Laboratory data

| composition | Curie temperature [K], experimental |
|---|---|
| Eu2SiO4 (monoclinic) | 5.4 |
| Pr0.85Gd0.15B4 | 19.5 |
| Sm0.55Sr0.45MnO3 (minimum of dχ/dT at 8 kHz; ferromagnetic clusters in magnetically inhomogeneous sample) | 126 |
| Mn2WSn (Fm-3m, L21) | 258 |